composition & method & unit cell \\
\hline
NiAs (P63mc, NiAs type) & experiment & a = 3.602 Å, c = 5.009 Å \\
Ag1.65Mg0.68Al10.33O17 (β''-Al2O3) & experiment & a = 5.63 Å, c = 33.421 Å \\
SiO2 (silica-SSZ-24 (AFI), porosil framework, may contain organic template) & experiment & a = 13.7 Å, c = 8.4 Å \\
Yb2Ni3B6 (298 K) & experiment & b = 8.607 Å \\
Sn (alpha, 286 K) & experiment & a = 6.47 Å \\
Ga2Te3 (F-43m, zincblende, quenched, disordered) & experiment & a = 5.901 Å \\
Rh0.452Mo0.548 (P63/mmc, hcp, annealed at 1700 C) & experiment & a = 2.76 Å, c = 4.435 Å \\
Pb3Sb8S15 (fülöppite) & experiment & a = 16.9 Å, b = 11.69 Å, c = 13.39 Å \\
KIO3 (cubic) & experiment & a = 4.469 Å \\
Au60.7Sn25.2Eu14.1 (1/1 approximant, Tsai-type) & experiment & a = 15.35 Å \\
W3O (Pm-3n, A15) & experiment & a = 5.04 Å \\
Nb3Au0.3Rh0.7 (Pm-3n, polycrystal, W3O type (cP8)) & experiment & a = 5.157 Å \\